Reported measurements

| composition | melting point [°C], experimental |
|---|---|
| La2GeS5 (monoclinic) | 1105 |
| NH4N(NO2)2 (solid) | 91.5 |